Values from experiment

When Mg2Si0.3Sn0.7 (1.7e+20 carriers per cm³, density-of-states, from Sommerfeld coefficient, Sb-doped (y = 0.01), two converged bands) is measured, the electron mass is 1.41 m_e.
When PbTe (L conduction band edge, approximate, 300 K) is measured, the electron mass is 0.26 m_e.
When SiC (P63mc, film, 2e+14 carriers per cm³, 4H, n-type epitaxial layer, along M-K) is measured, the electron mass is 0.31 m_e.
Researchers measured GaP (conductivity, X minima) and found that its electron mass is 0.37 m_e.
When Si (density-of-states) is measured, the electron mass is 1.026 m_e.
When Bi0.871Sb0.129 (6.4e+14 carriers per cm³, cyclotron mass at Fermi level, L-point ellipsoid axis, along C1) is measured, the electron mass is 0.0028 m_e.
Researchers measured GaSb (cubic) and found that its electron mass is 0.042 m_e.
Researchers measured Sn (α, density-of-states) and found that its electron mass is 0.0236 m_e.
When Pb0.992Ge0.008Te (film, rhombohedral, cyclotron mass, T valley, B parallel c, spin down-down transition, n-type, transverse, 2 K) is measured, the electron mass is 0.021 m_e.
When InN0.002As0.998 (film, 1.9e+18 carriers per cm³, 298 K) is measured, the electron mass is 0.063 m_e.
Researchers measured Si (average weighted mass) and found that its electron mass is 1.08 m_e.
Researchers measured Si (Fd-3m, diamond, density-of-states average) and found that its electron mass is 1.08 m_e.
Researchers measured HgTe (along [001]) and found that its electron mass is 0.031 m_e.
Researchers measured In0.53Ga0.47As (F-43m, zinc blende, T approaching 0 K) and found that its electron mass is 0.041 m_e.
Researchers measured PbTe (low temperature, longitudinal) and found that its electron mass is 0.24 m_e.
When HgSe (9.6e+17 carriers per cm³, n-type, Ce-doped 1e19 cm-3, at Fermi level) is measured, the electron mass is 0.0412 m_e.
When Bi0.886Sb0.114 (1.6e+12 carriers per cm³, n-type, maximum cyclotron mass in C3 plane, B parallel to C2) is measured, the electron mass is 0.043 m_e.
When InSe is measured, the electron mass is 0.143 m_e.
When CuCl (derived from exciton-electron collision model and exciton reduced mass 0.39) is measured, the electron mass is 0.43 m_e.
When InP (zincblende) is measured, the electron mass is 0.079 m_e.
When Cd3P2 (1.1e+17 carriers per cm³, tetragonal, cyclotron mass, magnetic field parallel to c, in the basal plane) is measured, the electron mass is 0.045 m_e.
Researchers measured TlBr (cubic, polaron) and found that its electron mass is 0.5 m_e.
When CdS (apparent polaron cyclotron mass, H parallel c, photon energy 6.36 meV, in the basal plane, 3 K) is measured, the electron mass is 0.17 m_e.
When Si (conductivity effective mass, used in hydrogenic donor model) is measured, the electron mass is 0.26 m_e.
When Pb0.995Sn0.005Te0.997I0.003 (Fm-3m, 6.1e+19 carriers per cm³, rock-salt, density-of-states, n-type, iodine-doped, 298 K) is measured, the electron mass is 0.39 m_e.
When SiC (P63mc, 4H, geometric mean of M-Γ and M-K masses, in the basal plane) is measured, the electron mass is 0.42 m_e.
Researchers measured GaAs (zone-centre valley) and found that its electron mass is 0.068 m_e.
Researchers measured MoS2 (approximate, electron-doped surface layer, density of order 1e13 cm-2) and found that its electron mass is 0.85 m_e.
When Cu2O (Pn-3m) is measured, the electron mass is 0.98 m_e.
When CrSi2 (density-of-states, approximate) is measured, the electron mass is 7 m_e.
Researchers measured AlSb (effective mass, 300 K) and found that its electron mass is 0.3 m_e.
Researchers measured Si (band curvature mass, single valley, longitudinal, 298 K) and found that its electron mass is 0.9 m_e.